Reported measurements

formula	resistivity (measured) [μΩ cm]
CoS1.99 (Pa-3, pyrite type, 298 K)	200
Os (298 K)	9.2
Pt0.9Ir0.1 (293 K)	25
Fe0.51Co0.49	7
C (polycrystal, graphite, pyrolytic graphite, in the basal plane, 298 K)	500
Co (film, thin film, differential resistivity)	12
Fe50Ni50 (polycrystal)	35
TiC0.62 (298 K)	147
Pt (293 K)	11
Rh (200 K)	2.95
Ir (293 K)	5.68
Ir (Fm-3m, fcc)	4.931